formula, source, magnetic order
Ba2NaOsO6 (double perovskite), measured, ferromagnetic
"ErNiBC (LuNiBC type, collinear, along c)", measured, ferromagnetic
GdCr2Si2, measured, antiferromagnetic
Ag3Co2SbO6, measured, antiferromagnetic
"TbSe (Fm-3m, NaCl type, slightly Se-deficient, TbSe(1-x))", measured, antiferromagnetic
CsMnCl3(H2O)2 (one-dimensional antiferromagnet), measured, antiferromagnetic
"La2CuO4 (orthorhombic, slightly canted spins)", measured, antiferromagnetic
GdN (film), measured, ferromagnetic
"BiFeO3 (canted, small net moment)", measured, antiferromagnetic
"Er (P63/mmc, hcp, conical, helical basal-plane component)", measured, ferromagnetic
VOCl, measured, antiferromagnetic
"SrFe2As2 (orthorhombic, collinear order)", measured, antiferromagnetic
DyPt2Si2, measured, antiferromagnetic
La2NiMnO6 (B-site ordered double perovskite), measured, ferromagnetic
PtMnSb (semi-Heusler), measured, ferromagnetic
Ho (lowest-temperature phase), measured, ferromagnetic
Dy2ZrS5 (powder), measured, antiferromagnetic
Cr0.860Ru0.140, measured, antiferromagnetic
"Ce3PdIn11 (P4/mmm, likely coexists with superconductivity below 0.42 K)", measured, antiferromagnetic
Eu (complex non-collinear or spin-density-wave order), measured, antiferromagnetic
"Cu50Mn25Al17Ga8 (polycrystal, melt-spun ribbon)", measured, ferromagnetic
Co (fcc), measured, ferromagnetic
Mn2Ga, measured, ferrimagnetic
MnSiO3 (rhodonite), measured, antiferromagnetic
Fe3GeTe2 (monolayer), measured, ferromagnetic
Nd2PtSi3, measured, ferromagnetic
La0.67Sr0.33MnO3 (bulk), measured, ferromagnetic
Ho0.8Y0.2Ni2B2C, measured, antiferromagnetic
Na5Fe3F14 (chiolite type), measured, ferrimagnetic
Sn2Mn2O7 (monoclinic layered perovskite), measured, ferromagnetic
"Fe (monolayer, one atomic layer on W(001))", measured, antiferromagnetic
Nd2Co7B3 (P6/mmm), measured, ferromagnetic